U (α, along b, 273 to 935 K) by measurement -> linear thermal expansion coefficient -8.73 10⁻⁶/K
SiO2 (amorphous, quartz glass, transparent quartz glass, 293 to 323 K) by measurement -> linear thermal expansion coefficient 0.4 10⁻⁶/K
Se (gray (metallic), hexagonal) by measurement -> linear thermal expansion coefficient 37 10⁻⁶/K
W2C (along c) by measurement -> linear thermal expansion coefficient 8.1 10⁻⁶/K
MoC (298 to 1273 K) by measurement -> linear thermal expansion coefficient 5.67 10⁻⁶/K
SrCu2(BO3)2 (tetragonal, extremum at spin-gap anomaly, read from a graph, in the basal plane, 8 K) by measurement -> linear thermal expansion coefficient -20 10⁻⁶/K
BN (F-43m, cubic (zincblende), approximate, 273 to 673 K) by measurement -> linear thermal expansion coefficient 3.5 10⁻⁶/K
Mo0.66Re0.34 (50 wt% Re, well-annealed, provisional values, 800 K) by measurement -> linear thermal expansion coefficient 6.6 10⁻⁶/K
Ti2AlN by measurement -> linear thermal expansion coefficient 8.8 10⁻⁶/K
Y2BaCuO5 (powder, along a, 298 to 723 K) by measurement -> linear thermal expansion coefficient 11.8 10⁻⁶/K
Be (mean over range, 298 to 373 K) by measurement -> linear thermal expansion coefficient 11.6 10⁻⁶/K
Cu (phosphorus-deoxidised commercial copper, 293 to 573 K) by measurement -> linear thermal expansion coefficient 17.6 10⁻⁶/K
Ca3Al2O6 (cubic, 273 to 1073 K) by measurement -> linear thermal expansion coefficient 10 10⁻⁶/K
SrTi4(PO4)6 (NZP type, along c, 298 to 1273 K) by measurement -> linear thermal expansion coefficient -1.83 10⁻⁶/K
Yb0.01Y0.99Al3(BO3)4 (in the basal plane, 298 to 573 K) by measurement -> linear thermal expansion coefficient 1.4 10⁻⁶/K
Y2O3 (873 K) by measurement -> linear thermal expansion coefficient 7.7 10⁻⁶/K